Nb0.1Ti0.9 is a metallic conductor, and has no band gap. Cs₂TiI₆ (E_g = 1.02 eV) is a semiconductor.